{"formula": "Na4Zr2Si8O22 (vlasovite)", "source": "measured", "unit cell": "a = 10.98 Å, b = 10 Å, c = 8.52 Å"}
{"formula": "Cu5Si (gamma (beta-Mn type))", "source": "measured", "unit cell": "a = 6.21 Å"}